{"formula": "Ca12Al14O33 (cubic, incongruent, in dried air)", "source": "experimental", "melting point [°C]": 1370}
{"formula": "Zr3Si2", "source": "experimental", "melting point [°C]": 2220}
{"formula": "Al2O3 (corundum)", "source": "experimental", "melting point [°C]": 2050}
{"formula": "Tl2Ge2S5 (incongruent)", "source": "experimental", "melting point [°C]": 580}